{"formula": "Mn (moderate-temperature value)", "source": "measured", "Debye temperature [K]": 400}
{"formula": "LaMnO3", "source": "measured", "Debye temperature [K]": 302}
{"formula": "Ta (Im-3m, bcc, 298 K)", "source": "measured", "Debye temperature [K]": 245}
{"formula": "NaBr (elastic)", "source": "measured", "Debye temperature [K]": 224}